Experimental results

Ba3Co2Fe24O41 (hexagonal ferrite) was studied experimentally, and its saturation magnetisation equals 0.34 T.
As measured, BaZn2Fe16O27 (W-type hexagonal ferrite, 293 K) is found to have a saturation magnetisation of 0.43 T.
Y3Fe5O12 (garnet, saturation) was studied experimentally, and its saturation magnetisation equals 0.18 T.
Fe80B20 (amorphous) was studied experimentally, and its saturation magnetisation equals 1.6 T.
As measured, Y3Fe5O12 (Ia-3d, film, garnet, 23.4 nm thick, sputtered at 20 mTorr Ar, annealed) is found to have a saturation magnetisation of 0.17 T.
As measured, La0.19Lu0.84Y0.99Pb0.01Ca0.97Ge0.97Fe4.02Pt0.01O12 (film, garnet, 298 K) is found to have a saturation magnetisation of 0.019 T.
Fe65Co35 (nominal percent composition, 0 K) was studied experimentally, and its saturation magnetisation equals 2.5 T.
Y1.55Gd0.7Yb0.75Fe4.1Ga0.9O12 (Ia-3d, film, garnet, 298 K) was studied experimentally, and its saturation magnetisation equals 0.015 T.
Eu0.6Y2.4Ga1.1Fe3.9O12 (300 K) was studied experimentally, and its saturation magnetisation equals 0.021 T.
PbFe12O19 (film, M-type hexaferrite, oriented film, pulsed laser deposited on sapphire (0001)) was studied experimentally, and its saturation magnetisation equals 0.21 T.
Fe2O3 (γ, 298 K) was studied experimentally, and its saturation magnetisation equals 0.47 T.
Sm0.38Y2.62Ga1.15Fe3.85O12 (film, garnet) was studied experimentally, and its saturation magnetisation equals 0.02 T.